Laboratory data

| compound | refractive index, experimental |
|---|---|
| ZrSiO4 (at 589 nm, zircon, high-type zircon, in the basal plane) | 1.925 |
| CaF2 (Fm-3m, at 435.83 nm, fluorite) | 1.4395 |
| LiIO3 (at 1064.2 nm, along c, 298 K) | 1.7168 |
| Si (at 5000 nm, cubic) | 3.45 |
| Sb (at 589 nm) | 2.398 |
| Na2H2P2O7 (at 589 nm, orthorhombic, least principal value) | 1.501 |
| SiC (at 589 nm, β, cubic) | 2.63 |
| PbS2O6(H2O)4 (at 656 nm, along c) | 1.6492 |
| Ca4O3I2(H2O)15 (at 589 nm, greatest principal value) | 1.595 |
| WO3 (at 2000 nm, thin-film databook value) | 2 |
| KAl11O17 (at 589 nm, beta alumina, along c) | 1.64 |
| K3UF7 (at 589 nm, greatest principal value) | 1.426 |
| As40S60 (amorphous, film, at 632.8 nm, after light exposure, film under 100 nm thick) | 2.58 |
| KPt(NH3)Cl(NO2)2 (least principal value) | 1.63 |
| PbO (at 589 nm, lithargite (biaxial), greatest principal value) | 2.71 |
| KNO3 (at 589 nm, saltpeter, middle principal value) | 1.5056 |